{"formula": "GaAs (Γ valley, low field)", "source": "experimental", "electron mass [m_e]": 0.063}